Reported measurements

ZrV1.4P0.6O7 (Pa-3, ceramic, cubic, mean, below end of transition, 300 to 380 K) | experimental | linear thermal expansion coefficient 6.43 10⁻⁶/K
ZnF2 (along c, 300 K) | experimental | linear thermal expansion coefficient 11.3 10⁻⁶/K